Table 5. Bandgap of some solids
Material	E_g (eV)
Hg3NbF6	0
RbPb2Nb3O10	2.6